Reported measurements

## NaCl
Experimental results
Young's modulus: 36.1 GPa

## Pd (drawn)
Experimental results
Young's modulus: 117.21 GPa

## Zr60Al10Co3Ni9Cu18 (amorphous, bulk metallic glass)
Experimental results
Young's modulus: 97 GPa

## Pd77.5Cu6Si16.5 (amorphous, metallic glass)
Experimental results
Young's modulus: 88.2 GPa

## Zn
Experimental results
Young's modulus: 98.1 GPa

## Fe0.84Si0.16 (α)
Experimental results
Young's modulus: 170 GPa

## Pt0.552Rh0.448 (30 wt% Rh, 673 K)
Experimental results
Young's modulus: 251 GPa

## Ti3AlC2 (MAX phase)
Experimental results
Young's modulus: 289 GPa

## Si3N4 (ceramic, hot pressed, about 1% Mg and Fe impurities, stress perpendicular to pressing direction, 298 K)
Experimental results
Young's modulus: 290 GPa

## Si3N4 (ceramic, hot-pressed, fully dense)
Experimental results
Young's modulus: 300 GPa

## TaC0.99 (polycrystal, 298 K)
Experimental results
Young's modulus: 560 GPa

## W (bulk material, not whisker)
Experimental results
Young's modulus: 400 GPa

## Ti (673 K)
Experimental results
Young's modulus: 80 GPa

## SiO2 (amorphous, fused silica, 298 K)
Experimental results
Young's modulus: 70 GPa

## SiC (film, 3C, polycrystalline film on Si)
Experimental results
Young's modulus: 457 GPa

## Ag (293 K)
Experimental results
Young's modulus: 78.45 GPa